Values from experiment

In the laboratory, GaAs (F-43m, zinc blende, intrinsic or lightly doped, 300 K) shows an electron mobility of 8500 cm²/(V s).
In the laboratory, GaSb (77 K) shows an electron mobility of 10000 cm²/(V s).
In the laboratory, Cs3Sb shows an electron mobility of 500 cm²/(V s).
According to lab measurements, SnS2 (P-3m1, film, 2.7e+14 carriers per cm³, CdI2 type, n-type, sulphurised at 350 C, Hall) has an electron mobility of 18.24 cm²/(V s).
In the laboratory, InSb (pure material, 300 K) shows an electron mobility of 80000 cm²/(V s).
In the laboratory, In2Se3 (α, Hall, 300 K) shows an electron mobility of 10 cm²/(V s).
In the laboratory, BaTiO3 (polycrystal, La-doped n-type, assuming electron density equals La content, 1473 K) shows an electron mobility of 0.1 cm²/(V s).
In the laboratory, Bi1.04Cu1.05Se0.99Br0.01O (1.6e+17 carriers per cm³, n-type at this temperature, mixed conduction, Hall, 573 K) shows an electron mobility of 7.2 cm²/(V s).
In the laboratory, SiC (P63mc, 4H, n-type, low field, donor density 2e17 cm-3, drift, 298 K) shows an electron mobility of 450 cm²/(V s).
According to lab measurements, Si0.95Ge0.05 (film, n-type, donors 6.30e18 cm-3, strained on Si, LPCVD, in-plane, 295 K) has an electron mobility of 97 cm²/(V s).
In the laboratory, SnS2 (n-type, vapor transport, as grown, 298 K) shows an electron mobility of 26 cm²/(V s).
According to lab measurements, PbZn0.01Se (polycrystal, 3.5e+19 carriers per cm³, face-centred cubic, n-type, Hall, 300 K) has an electron mobility of 693 cm²/(V s).